Laboratory data

Task: give the experimental result for Si (film, evaporated or sputtered, near-IR).
Answer: refractive index 3.4

Q: What refractive index has been measured for ZnSe (film, at 1e+06 nm)?
A: 3.

Task: give the experimental result for LiNbO3 (at 546.08 nm, congruently melting composition, in the basal plane, 293 K).
Answer: refractive index 2.3

Task: give the experimental result for ZnS (at 3000 nm, multispectral grade).
Answer: refractive index 2.3

Q: What refractive index has been measured for GaAs?
A: 3.6.

Q: What refractive index has been measured for K2Mg(SO4)2(H2O)4 (at 589 nm, leonite, middle principal value)?
A: 1.5.

Q: What refractive index has been measured for NaBaPO4(H2O)9 (at 589 nm, nabaphite)?
A: 1.5.

Task: give the experimental result for MgHAsO4(H2O)7 (at 589 nm, roesslerite, least principal value).
Answer: refractive index 1.5